According to lab measurements, KAl3Si3O10(OH)2 (muscovite, 298 K) has an elastic constant C15 of -2 GPa.